| composition | extinction coefficient, measured |
|---|---|
| In0.44Sn0.03O0.53 (amorphous, film, at 1120 nm, indium tin oxide, 200 nm thick, grown at room temperature in 10 mtorr oxygen) | 0.016 |
| Si (film, at 532 nm, 0.5 um film on sapphire, unexcited, 298 K) | 0.035 |
| Ga (at 589 nm) | 5.43 |
| Ir (at 400 nm) | 3.35 |
| InAs (F-43m, at 206.6 nm, zincblende) | 2.112 |
| Si (amorphous, at 19310 nm) | 0.0309 |
| NaCl (film, at 60000 nm) | 7.51 |
| Ag (film, at 1000 nm, evaporated mirror coating) | 6.829 |
| CdSe (at 713 nm) | 0.162 |
| La2O3 (film, at 250 nm) | 0.001 |
| Al (at 400 nm, 298 K) | 4.7121 |
| Ti (at 488 nm) | 3.19 |
| ZnS (film, at 515 nm) | 0.00027 |
| Al (film, at 560 nm, approximate) | 6.85 |
| Al (at 546 nm) | 5.99 |
| InSb (at 1000 nm) | 0.34 |